Laboratory data

By experiment, one obtains for Pt(NH3)2(NO2)Cl (isomer with NH3 trans to NH3, middle principal value) a refractive index of 1.8.
By experiment, one obtains for Be4Si2O7(OH)2 (Cmc21, at 589 nm, bertrandite, least principal value) a refractive index of 1.6.
Measurements on Fe2(SO4)3(H2O)6 (at 589 nm, lausenite, natural mineral, least principal value) yield a refractive index of 1.6.
By experiment, one obtains for NiO (at 800 nm) a refractive index of 2.4.
By experiment, one obtains for Ca9B26O34(OH)24Cl4(H2O)13 (P1, at 589 nm, pringleite, middle principal value) a refractive index of 1.5.
Measurements on CuBr (printed as n_e) yield a refractive index of 2.1.
Measurements on CdHg(SCN)4 (at 530 nm, in the basal plane, 300 K) yield a refractive index of 2.
By experiment, one obtains for Ca3Al2O6(H2O)18 (at 589 nm, greatest principal value) a refractive index of 1.5.